Experimental results

As measured, Co3O4 (Fd-3m, powder, spinel, 2p3/2, for Co) is found to have a core-level binding energy of 779.6 eV.

As measured, LiAlSi2O6 (spodumene, 2p, for Al) is found to have a core-level binding energy of 74.32 eV.

K3Rh(NO2)3Cl3 (1s, for N) was studied experimentally, and its core-level binding energy equals 404.3 eV.

As measured, TiO2 (powder, Ti 2p1/2, carbon-doped, mainly anatase with some rutile, for Ti) is found to have a core-level binding energy of 463.9 eV.

Sb2O4 (beta, 3d3/2, for Sb) was studied experimentally, and its core-level binding energy equals 539.8 eV.

As measured, MoO2 (3d5/2, for Mo) is found to have a core-level binding energy of 229.1 eV.

As measured, CuFeS2 (chalcopyrite, Fe 2p, Fe(II), unleached porphyry-type ore mineral, for Fe) is found to have a core-level binding energy of 708.8 eV.

As measured, Cs (M5, for Cs) is found to have a core-level binding energy of 726 eV.

As measured, NdBa0.5Sr0.5Co1.8Cu0.2O5 (P4/mmm, tetragonal double perovskite, 2p3/2, Co4+ component, oxygen content 5+delta, for Co) is found to have a core-level binding energy of 780.1 eV.

Bi (5p3/2, for Bi) was studied experimentally, and its core-level binding energy equals 93 eV.

Ag (3d5/2, calibration reference, for Ag) was studied experimentally, and its core-level binding energy equals 368.28 eV.

As measured, CuInSe2 (3d3/2, p-type, below sputtered-off oxide layer, for In) is found to have a core-level binding energy of 451.9 eV.